composition & method & unit cell \\
\hline
Y (Im-3m, bcc, high-temperature phase, stable above 1460 C) & experiment & a = 4.11 Å \\
MgTi2O5 (pseudobrookite, Cmcm setting, 293 K) & experiment & a = 3.744 Å, b = 9.736 Å, c = 9.987 Å \\
BAsO4 (H0_7) & experiment & a = 4.468 Å, c = 6.81 Å \\
NaAlSiO4 (polycrystal, calcium ferrite type, quenched to ambient pressure, 298 K) & experiment & b = 8.683 Å \\
SnO2 (tetragonal) & experiment & a = 4.74 Å, c = 3.19 Å \\
Al2SiO5 (andalusite) & experiment & a = 7.796 Å, b = 7.898 Å, c = 5.558 Å \\
HoNi4B (P6/mmm, 298 K) & experiment & c = 6.937 Å \\
Tl2PtCl6 (Fm-3m, K2PtCl6 type (J1_1)) & experiment & a = 9.78 Å \\
Ag8GeS6 (argyrodite) & experiment & a = 15.149 Å, b = 7.476 Å, c = 10.589 Å \\
Rh3Sn2 (NiAs type) & experiment & a = 4.34 Å \\
YVB4 (YCrB4 type, 298 K) & experiment & a = 5.975 Å, b = 11.6 Å, c = 3.485 Å \\
Pb3O4 (minium) & experiment & a = 8.815 Å, c = 6.565 Å \\
CuScS2 (P3m1, trigonal) & experiment & a = 3.729 Å \\
Ga2CoO4 (Fd-3m, spinel) & experiment & a = 8.323 Å \\
Al13Cr4Si4 (cubic) & experiment & a = 10.917 Å \\
WN (P-6m2, WC type) & experiment & a = 2.893 Å, c = 2.826 Å \\
Be0.8Zn0.2O (P63mc, film, wurtzite) & experiment & c = 4.61 Å \\
YBa2Cu3O7 (powder, orthorhombic, nominal oxygen content, 7±δ) & experiment & a = 3.823 Å, b = 3.888 Å, c = 11.67 Å \\
LiVO(PO4) (powder, triclinic) & experiment & a = 6.731 Å, b = 7.202 Å, c = 7.923 Å \\
CoCl2(H2O)2 & experiment & a = 7.315 Å \\
Ca(VO)(Si4O10)(H2O) (dehydrated cavansite, partly dehydrated mineral, Pcmn setting) & experiment & a = 9.368 Å, b = 12.808 Å, c = 9.55 Å \\
PdSSe (PdS2 type) & experiment & a = 5.595 Å, b = 5.713 Å, c = 7.672 Å \\
CdAs2 (I4122, powder) & experiment & a = 7.95 Å, c = 4.67 Å \\
FeGe (P6/mmm, hexagonal) & experiment & a = 4.997 Å \\